Ga2O3 (amorphous, film, 7.5e+17 carriers per cm³, undoped, n-type, sample 2, Hall) by measurement -> electron mobility 0.1 cm²/(V s)
Ba7.93Ga15.76Ge0.08Sn30.24 (I-43m, 2.8e+19 carriers per cm³, type-VIII clathrate, n-type, Sn flux, Hall, 300 K) by measurement -> electron mobility 67 cm²/(V s)
ZnO (298 K) by measurement -> electron mobility 300 cm²/(V s)
InP (semi-insulating, Fe doped, Czochralski wafer) by measurement -> electron mobility 4000 cm²/(V s)